The bandgap is 0 eV for Pd5B2 and 1.82 eV for BAs.